Measured properties

formula	unit cell (experimental)
Mg3N2 (Ia-3, bixbyite)	a = 9.964 Å
LiIn (Fd-3m, powder, NaTl type, 200 K)	a = 6.781 Å
Lu2Fe14BH2.3 (P42/mnm, 298 K)	a = 8.764 Å, c = 11.958 Å
CaNaBeSi2O6F (leucophanite)	a = 7.401 Å, b = 7.412 Å, c = 9.99 Å
Al2S3 (α)	a = 6.423 Å, c = 17.83 Å
Gd2Cl3N (α)	a = 13.027 Å, b = 6.731 Å, c = 6.14 Å
BiB3O6	a = 7.116 Å, b = 4.993 Å
ThZn4 (I4/mmm, BaAl4 type)	a = 4.26 Å, c = 10.4 Å
RuPSe (arsenopyrite type, 298 K)	b = 5.92 Å
ZnS (P63mc, wurtzite, 298 K)	a = 3.819 Å
Sn (β (tetragonal))	a = 5.83 Å, c = 3.18 Å
CoO (face-centred cubic)	a = 4.24 Å
(YS)1.23NbS2 (NbS2 (H) subcell of misfit layer compound)	a = 3.322 Å, b = 5.662 Å, c = 11.13 Å
KYbO2 (R-3m, powder, α-NaFeO2 type)	a = 3.39 Å, c = 18.49 Å
AcOBr (tetragonal)	a = 4.27 Å, c = 7.4 Å
Ga0.10Al0.90PO4 (291 K)	a = 4.939 Å, c = 10.967 Å
ZrSiO4 (I41/amd, zircon, natural lunar, colorless)	a = 6.606 Å, c = 5.991 Å
PtSn (NiAs type)	a = 4.111 Å, c = 5.439 Å
CaTiSiO5 (titanite, P21/a setting)	a = 7.057 Å, b = 8.707 Å, c = 6.555 Å
Cu (from interpolated thermal expansion measurements, 1000 K)	a = 3.664 Å
Ti3Cu4 (I4/mmm, Ti3Cu4 type)	c = 19.964 Å
Ce0.71Sm0.29O1.855 (Fm-3m, powder, fluorite)	a = 5.444 Å
LiGe (tetragonal)	c = 5.8 Å
Na2CsC60 (fcc, sample 1 of 2, same nominal composition)	a = 14.132 Å
YPd2P2 (I4/mmm, powder, ThCr2Si2 type)	a = 4.053 Å, c = 9.85 Å
LaCrO3 (monoclinic perovskite, monoclinic cell)	a = 7.777 Å, b = 7.75 Å, c = 7.777 Å
Nb3Ge (Pm-3n, A15, CVD, unirradiated, about 76 at% Nb)	a = 5.142 Å
Rb2IrF6 (hexagonal cell)	a = 5.97 Å, c = 4.79 Å
LaLi(MoO4)2 (I41/a, scheelite type)	a = 5.31 Å, c = 11.67 Å
BaSm0.5Nb0.5O3 ((NH4)3FeF6 type)	a = 8.518 Å
Ca3Si6O15(H2O)6 (okenite, triclinic primitive cell)	a = 9.84 Å, b = 7.2 Å, c = 21.33 Å
FeOOH (δ)	a = 2.941 Å, c = 4.49 Å